GaAs (n-type, HCl:H2O cleaned, as-deposited contact, with Au) was studied experimentally, and its Schottky barrier for electrons equals 0.82 eV.
As measured, Si ((111) face, n-type, other interface orientation than the high-barrier one, approximate, with NiSi2) is found to have a Schottky barrier for electrons of 0.65 eV.
As measured, ZnSe (n-type, Al-doped, approximate, with Au, 298 K) is found to have a Schottky barrier for electrons of 1.4 eV.
As measured, Al0.09Ga0.91N (film, Ni/Au contact, annealed at 600 C, apparent barrier, ideality factor 2.25, with Ni) is found to have a Schottky barrier for electrons of 1.029 eV.
Si (n-type, etched surface, with Cu) was studied experimentally, and its Schottky barrier for electrons equals 0.69 eV.
InP (with Au) was studied experimentally, and its Schottky barrier for electrons equals 0.43 eV.
As measured, SiC (P63mc, (0001) face, 6H, Ti contact annealed at 700 C for 60 min, interface possibly reacted, with Ti) is found to have a Schottky barrier for electrons of 1.04 eV.
GaAs ((110) face, in situ cleaved, n-type, with Al) was studied experimentally, and its Schottky barrier for electrons equals 0.7 eV.